formula, source, unit cell
"NaNiO2 (hexagonal, high-temperature form, above 220 C)", experimental, "a = 2.96 Å, c = 15.77 Å"
KPO2F2 (BaSO4 type), experimental, "a = 8.03 Å, b = 6.2 Å, c = 7.63 Å"
FeSi (cubic), experimental, a = 4.489 Å
"UO2 (Fm-3m, fluorite)", experimental, a = 5.481 Å
Nb5Ge3 (tetragonal), experimental, "a = 10.165 Å, c = 5.135 Å"
LiBF4(H2O) (tetragonal), experimental, "a = 5.74 Å, c = 4.88 Å"
"CuCr2O4 (tetragonally distorted spinel, pseudo-cubic face-centred cell axes)", experimental, a = 8.532 Å
Ca0.9Sr0.1F2 (298 K), experimental, a = 5.494 Å
"YBa2Cu3O7 (powder, orthorhombic)", experimental, "a = 3.822 Å, b = 3.892 Å, c = 11.674 Å"
Mg3Si2O5(OH)4 (clino-antigorite), experimental, "a = 5.3 Å, b = 9.26 Å"
"ThSe2 (PbCl2 type, Pmnb setting)", experimental, c = 9.064 Å
SmNiGe3 (SmNiGe3 type), experimental, "a = 21.657 Å, b = 4.102 Å, c = 4.092 Å"
"WB (TlI type, high-temperature form, Amma setting)", experimental, "a = 3.07 Å, b = 3.19 Å, c = 8.4 Å"
"La0.5Ca0.3MnO3 (ceramic, orthorhombic perovskite, 298 K)", experimental, "a = 5.459 Å, b = 7.739 Å, c = 5.449 Å"
Co9S8 (Fm-3m), experimental, a = 9.928 Å
"Li (Im-3m, bcc, higher-temperature allotrope)", experimental, a = 3.51 Å
CuDyS2 (orthorhombic CuErS2 type), experimental, "a = 6.33 Å, b = 13.64 Å, c = 3.93 Å"
CaCrO3 (orthorhombic perovskite), experimental, "a = 5.287 Å, b = 5.316 Å, c = 7.486 Å"
MnP (orthorhombic), experimental, "a = 5.258 Å, b = 3.172 Å, c = 5.918 Å"
Bi9Ti4NbWO27, experimental, "a = 5.389 Å, b = 5.408 Å, c = 24.947 Å"
BaTiO3 (hexagonal), experimental, "a = 5.735 Å, c = 14.05 Å"
HgCr2O4 (cubic F), experimental, a = 8.65 Å
"Cu2S (hi-chalcocite (II), hexagonal, 425 K)", experimental, "a = 3.961 Å, c = 6.722 Å"
"Ti0.291Fe0.709 (P63/mmc, C14 (MgZn2 type), 298 K)", experimental, "a = 4.783 Å, c = 7.811 Å"
TbCrO3 (orthorhombic), experimental, "a = 5.291 Å, b = 5.513 Å, c = 7.557 Å"
"Xe (fcc, 4 K)", experimental, a = 6.13 Å
"Bi2Sr2CaCu2O8.143 (film, 1.9e+21 carriers per cm³, underdoped; oxygen content inferred from Tc)", experimental, c = 30.86 Å
Pb4SCl6 (orthorhombic), experimental, "a = 4.23 Å, b = 14.96 Å, c = 9.22 Å"
"CaO (Fm-3m, NaCl type)", experimental, a = 4.802 Å
Zn2MnSiO4(OH)2 (hodgkinsonite), experimental, "a = 8.171 Å, b = 5.316 Å, c = 11.761 Å"
Na3P3O9(H2O), experimental, "a = 8.53 Å, b = 13.21 Å, c = 7.58 Å"
"UCr2Si2 (I4/mmm, ThCr2Si2 type)", experimental, "a = 3.911 Å, c = 10.503 Å"